Reported measurements

In the laboratory, PbNb2O6 (ceramic, poled, along poling axis, constant stress) shows a static permittivity of 225.

According to lab measurements, Ba0.5Bi0.5Zn0.125Ti0.625Sc0.25O3 (ceramic, pseudocubic perovskite, nominal formula, 2 mol% Ba-deficient, 608 K) has a static permittivity of 1120.

In the laboratory, NaNO2 (along a, 298 K) shows a static permittivity of 8.

In the laboratory, Ba0.67Sr0.33Nb2O6 (along c, 298 K) shows a static permittivity of 530.

In the laboratory, SiO2 (amorphous, film, low pressure CVD) shows a static permittivity of 4.

According to lab measurements, Mg1.96Fe0.04SiO4 (Pnma, olivine) has a static permittivity of 6.8.

According to lab measurements, BaTiO3 (tetragonal, clamped (constant strain), along c, 298 K) has a static permittivity of 60.

According to lab measurements, YSmBaZnO5 (ceramic, microwave frequency) has a static permittivity of 15.8.